| composition | thermal conductivity [W/(m K)], experimental |
|---|---|
| ZrC (face-centred cubic, 2373 K) | 44 |
| Sn (373 K) | 64 |
| Si3N4 (ceramic, sintered, 873 K) | 18 |
| SiO2 (quartz) | 8.8 |
| Cu (polycrystal, oxygen-free copper, half-hard temper) | 383 |
| SiC | 370 |
| Fe (electrolytic iron reference material, 293 K) | 78 |
| Cu (273 K) | 388 |
| CrN (cubic) | 12 |
| Au0.107Cu0.893 (composition converted from wt%, 373 K) | 114 |
| NdP5O14 (monoclinic I, along b) | 0.97 |
| UO2 (polycrystal, 1273 K) | 3.2 |
| Nb2Be17 (hexagonal, 1755 K) | 34 |
| Si3N4 (ceramic, sintered body) | 25 |
| MgO (polycrystal, 98% dense, 300 K) | 48 |
| Mg3Al2Si3O12 (polycrystal, pyrope garnet, 298 K) | 3.2 |
| AgI (F-43m, zincblende, 300 K) | 0.42 |
| Pt (300 K) | 68 |
| BeO (298 K) | 249 |
| TaC (Fm-3m, NaCl type, 298 K) | 22 |
| BeO (ceramic, 773 K) | 66 |
| K (300 K) | 102 |
| PbTe (polycrystal, 6.2e+18 carriers per cm³, n-type, pressed, total, approximate, 300 K) | 2.7 |
| Cr (standard conditions) | 95 |
| Al13Co4 (orthorhombic, total, along c, 300 K) | 6.2 |
| Ca0.75Sr0.25Mn0.8Mo0.2O3 (polycrystal, 300 K) | 1.6 |
| HfN | 22 |
| C (amorphous, 400 K) | 1.9 |
| Fe (173 K) | 99 |
| Tl5Te3 (total, 320 K) | 2.3 |
| Cu2O (299 K) | 5.6 |
| Ge (solid at melting point, 1211 K) | 15 |